Values from experiment

Measurements on SiC (P63mc, film, 6H, shallow acceptor, approximate, epitaxial layer, for B) yield a defect level above the valence band of 0.39 eV. Measurements on Si (for Nb) yield a defect level above the valence band of 0.12 eV. Measurements on Si (interstitial aluminium, radiation induced, for Al) yield a defect level above the valence band of 0.395 eV. Measurements on Si (donor, 0/+, for VOH (vacancy-oxygen-hydrogen)) yield a defect level above the valence band of 0.35 eV. By experiment, one obtains for GaAs (acceptor, for Fe) a defect level above the valence band of 0.53 eV. Measurements on Ge (acceptor, for In, 6 K) yield a defect level above the valence band of 0.0116 eV. Measurements on Si (donor (0/+), interstitial, for V) yield a defect level above the valence band of 0.72 eV. By experiment, one obtains for Ge (acceptor, second of two levels, for Cr) a defect level above the valence band of 0.12 eV. Measurements on SiC (P63mc, 6H, acceptor, for B, 300 K) yield a defect level above the valence band of 0.36 eV. Measurements on CdS (shallow acceptor, P-implanted, attributed to a complex center, for P) yield a defect level above the valence band of 0.05 eV. Measurements on Ge (donor, lowest gold level Au(1), for Au) yield a defect level above the valence band of 0.04 eV. By experiment, one obtains for Ge (acceptor, for Au) a defect level above the valence band of 0.15 eV.